Reported measurements

Experiment gives Ga (orthorhombic) a superconducting temperature of 1.103 K.
Experiments find that Os (P63/mmc, hP2 Mg type) has a superconducting temperature of 0.7 K.
Experiment gives Mo2C (film, α, sputtered MoC film transformed by annealing at 1200 °C) a superconducting temperature of 4.7 K.
Experiment gives Cd (zero field, SRD1000 reference sample) a superconducting temperature of 0.5195 K.
Experiments find that Ni0.225V0.775 (Pm-3n, A15) has a superconducting temperature of 0.3 K.
Experiment gives MgB2 (polycrystal) a superconducting temperature of 38.9 K.
Experiments find that TiN (Fm-3m, NaCl type) has a superconducting temperature of 5.5 K.
Experiments find that LaPt2 (Fd-3m, C15) has a superconducting temperature of 0.54 K.
Experiments find that HfN has a superconducting temperature of 6.6 K.
Experiments find that MgB2 (polycrystal, onset, undoped bulk sintered, in 1 mT) has a superconducting temperature of 38.5 K.
Experiments find that Ti3Au (Pm-3n, A15, highest reported at stoichiometric composition) has a superconducting temperature of 1 K.
Experiments find that Y2Ba4Cu7O15 (powder) has a superconducting temperature of 95 K.
Experiments find that YBa2Cu3O6.4 (approximate value, oxygen content approximate) has a superconducting temperature of 20 K.
Experiment gives YBa2Cu3O7 (oxygen deficient (O7-x)) a superconducting temperature of 95 K.
Experiment gives SmO0.8F0.2FeAs (1111) a superconducting temperature of 56.1 K.
Experiments find that In (I4/mmm, A6) has a superconducting temperature of 3.396 K.
Experiment gives PbMo6S8 (Chevrel) a superconducting temperature of 12 K.
Experiments find that Bi2Sr2CaCu2O8 (powder, onset) has a superconducting temperature of 85 K.
Experiments find that HgBa2CuO4 (zero-resistance temperature, oxygen content nominal) has a superconducting temperature of 95 K.
Experiment gives Nd1.85Ce0.15CuO4 (ceramic, T', oxygen content 4-y) a superconducting temperature of 20.1 K.
Experiments find that NbN (film, epitaxial film about 10 nm thick on MgO) has a superconducting temperature of 14.3 K.
Experiment gives V3Sn a superconducting temperature of 6 K.
Experiments find that Rb3C60 (powder, nominal composition, C60 containing about 10% C70, small superconducting fraction) has a superconducting temperature of 27.5 K.
Experiment gives Ir3Y (Be3Nb type) a superconducting temperature of 3.5 K.